As measured, ScBr3 is found to have a standard entropy of 155 J/(mol K).